Laboratory data

composition	unit cell (measured)
Co(NH3)6(BF4)2 (Fm-3m, K2PtCl6 type (J1_1))	a = 11.3 Å
CsPr(SO4)2 (monoclinic, unique axis c, gamma = 113 deg 13 min)	a = 9.409 Å, b = 7.881 Å, c = 5.39 Å
SmFeTiO5	a = 7.5 Å, b = 8.69 Å, c = 5.83 Å
Eu4P2S (I-43d, anti-Th3P4 type)	a = 9.056 Å
Na4(AlSiO4)3(OH) (sodalite type)	a = 8.734 Å
Na2SO3(H2O)7 (P21/n setting)	a = 12.765 Å, b = 7.26 Å, c = 11.922 Å
Li0.5SnVSe3	c = 24.42 Å
ZrO2 (monoclinic)	a = 5.146 Å, b = 5.213 Å, c = 5.311 Å
Nb0.823Sn0.177 (Pm-3n, beta-W type, Nb-rich, 82.3 at.% Nb)	a = 5.282 Å
Li1.04Co0.2Ni0.8O2 (R-3m, powder, α-NaFeO2 type, nominal Li content)	a = 2.868 Å, c = 14.176 Å
Na0.56V2O5	a = 11.663 Å, b = 3.653 Å, c = 8.92 Å
IrP2 (arsenopyrite, 298 K)	c = 5.851 Å
DyMn2 (P63/mmc, C14)	a = 5.361 Å, c = 8.734 Å
VC0.85 (fcc)	a = 4.161 Å
RbO2 (I4/mmm, CaC2 type)	c = 7.03 Å
Cr5Ge3 (tetragonal)	a = 9.41 Å, c = 4.78 Å
RbMnF4 (monoclinic, 298 K)	b = 7.775 Å
GaN (P63mc, film, 1e+17 carriers per cm³, wurtzite, n-type, strained homoepitaxial layer, along a, 298 K)	a = 3.188 Å
Fe (bcc, 298 K)	a = 2.861 Å
LaRh (CrB type)	c = 4.253 Å
BaC2 (tetragonal)	a = 4.39 Å, c = 7.04 Å
GdFe2 (Fd-3m, MgCu2 type)	a = 7.389 Å
NiFeAlO4 (Fd-3m, powder, spinel)	a = 8.16 Å
Rh3Sn2 (P63/mmc, Ni2In type)	a = 4.34 Å, c = 5.553 Å